Laboratory data

As38Se62 (amorphous, at 5000 nm) by measurement -> refractive index 2.8
CaF2 (long-wavelength electronic limit n_inf, extrapolated) by measurement -> refractive index 1.4
BaAl2Si2O8 (at 671 nm, paracelsian, greatest principal value) by measurement -> refractive index 1.6
BiOCl (at 589 nm, bismoclite, in the basal plane) by measurement -> refractive index 2.1
NaAl3(PO4)2(OH)4 (at 589 nm, brazilianite, mean of highest and lowest indices) by measurement -> refractive index 1.6
BaSO4 (at 589 nm, barite, greatest principal value) by measurement -> refractive index 1.6
MgSO4(H2O)1.25 (at 589 nm, greatest principal value) by measurement -> refractive index 1.5
MnAl2Si2O6(OH)4 (at 589 nm, carpholite, middle principal value) by measurement -> refractive index 1.6
Be3Al2Si6O18 (at 589 nm, beryl, mean refractive index) by measurement -> refractive index 1.6
Ge (at 4000 nm) by measurement -> refractive index 4
KB5O8(H2O)4 (at 400 nm, middle principal value) by measurement -> refractive index 1.4
Na2Ca2Al6Si9O30(H2O)8 (at 589 nm, mesolite, least principal value) by measurement -> refractive index 1.5
YVO4 (at 1300 nm, along c) by measurement -> refractive index 2.2
CdS (P63mc, wurtzite) by measurement -> refractive index 2.5
Be2(OH)BO3 (Pbca, at 589 nm, hambergite, middle principal value) by measurement -> refractive index 1.6
GaP (at 500 nm) by measurement -> refractive index 3.7